Reported measurements

composition & method & hardness [kgf/mm²] \\
\hline
Ge (Fd-3m, diamond) & experiment & 1000 \\